Measured properties

- Ni (99.98% pure, 294 K): thermal conductivity (experimental) 85.8 W/(m K)